Laboratory data

Researchers measured CuAlSe2 (I-42d, chalcopyrite, from refractive index squared) and found that its electronic permittivity is 6.3.

Researchers measured GaAs (square of high-frequency refractive index) and found that its electronic permittivity is 11.

Researchers measured RbF and found that its electronic permittivity is 1.9.

Researchers measured NaCl (Fm-3m, halite, at optical frequencies) and found that its electronic permittivity is 2.4.

Researchers measured CdSnP2 (I-42d, chalcopyrite, in the basal plane) and found that its electronic permittivity is 10.

When GaN (P63mc, wurtzite, along c) is measured, the electronic permittivity is 5.3.

Researchers measured AgBr (from n squared) and found that its electronic permittivity is 4.6.

When Gd2O3 (square of refractive index) is measured, the electronic permittivity is 4.4.

When LiTaO3 (along c, 300 K) is measured, the electronic permittivity is 4.5.

Researchers measured CuInTe2 (in the basal plane, 300 K) and found that its electronic permittivity is 8.7.

Researchers measured SnO2 (P42/mnm, rutile, directional average) and found that its electronic permittivity is 4.

Researchers measured PbSe (298 K) and found that its electronic permittivity is 25.